formula & method & unit cell \\
\hline
Hf (Im-3m, bcc, high-temperature phase, above 1995 C) & experiment & a = 3.61 Å \\